Measured properties

Experiment gives CoTiO3 a Curie-Weiss temperature of -9.2 K.
Experiment gives (Tb0.02Y0.98)2Ti2O7 (Fd-3m, pyrochlore) a Curie-Weiss temperature of -6 K.
Experiment gives LaMnO3 (Pnma, orthorhombic) a Curie-Weiss temperature of 40 K.
Experiment gives ZnMnCrO4 (spinel) a Curie-Weiss temperature of -268 K.
Experiment gives MnF2 a Curie-Weiss temperature of -80 K.
Experiments find that Rb2IrCl6 (Fm-3m) has a Curie-Weiss temperature of -17 K.
Experiments find that UPt3 (high-temperature Curie-Weiss fit, along c) has a Curie-Weiss temperature of -170 K.
Experiment gives Ce7Ni3 a Curie-Weiss temperature of -38 K.
Experiment gives TbNiGe (Pnma, TiNiSi type) a Curie-Weiss temperature of 4.1 K.
Experiment gives CeIrSi3 (BaNiSn3 type) a Curie-Weiss temperature of -113 K.
Experiments find that EuCd2Sb2 (powder) has a Curie-Weiss temperature of 5.4 K.
Experiments find that Er (hcp) has a Curie-Weiss temperature of 47 K.
Experiments find that ErAl2 (Fd-3m, C15) has a Curie-Weiss temperature of 14 K.
Experiments find that Fe0.6005Co0.3995Cl2 (along c) has a Curie-Weiss temperature of 15.51 K.
Experiments find that Eu3(PO4)2 (rhombohedral) has a Curie-Weiss temperature of 5 K.
Experiments find that Cr2(SO4)3 (fit above 11 K) has a Curie-Weiss temperature of 11 K.
Experiments find that Ho has a Curie-Weiss temperature of 85 K.
Experiments find that MnNbO4 (P42/mnm, rutile, fit 78 to 295 K) has a Curie-Weiss temperature of -60 K.
Experiments find that GdNi1.65Cu0.35 (Fd-3m, C15) has a Curie-Weiss temperature of 92 K.
Experiments find that Er (P63/mmc, hcp, along c) has a Curie-Weiss temperature of 61.7 K.
Experiment gives Co2FeSi (Heusler) a Curie-Weiss temperature of 1150 K.
Experiments find that RuSr2Y1.5Ce0.5Cu2O10 (Ru-1222) has a Curie-Weiss temperature of 136 K.
Experiments find that EuI2 (monoclinic) has a Curie-Weiss temperature of 5 K.
Experiments find that FeO (Fm-3m, NaCl type) has a Curie-Weiss temperature of -195 K.
Experiment gives Co (γ, approximate) a Curie-Weiss temperature of 1415 K.
Experiments find that Gd has a Curie-Weiss temperature of 316 K.
Experiments find that TbAl has a Curie-Weiss temperature of 10 K.
Experiments find that CoS2 (Pa-3, pyrite type) has a Curie-Weiss temperature of 193 K.
Experiment gives CoCl2 (hexagonal layered) a Curie-Weiss temperature of 38 K.
Experiments find that Tm3Ni7B2 (P63/mmc) has a Curie-Weiss temperature of -1 K.
Experiments find that Mn3Ga5 (483 to 863 K) has a Curie-Weiss temperature of 63 K.
Experiment gives KMnCl3 (fit between 18 and 300 C) a Curie-Weiss temperature of -74 K.